{"formula": "HfN (film, activated reactive evaporation coating)", "source": "experimental", "unit cell": "a = 4.53 Å"}
{"formula": "Yb0.9Rh4Sb10.2Sn1.8 (Im-3, filled skutterudite)", "source": "experimental", "unit cell": "a = 9.26 Å"}
{"formula": "AlO(OH) (diaspore)", "source": "experimental", "unit cell": "a = 4.41 Å, b = 9.4 Å, c = 2.84 Å"}
{"formula": "Co (Im-3m, film, bcc, metastable, epitaxial on GaAs(110))", "source": "experimental", "unit cell": "a = 2.83 Å"}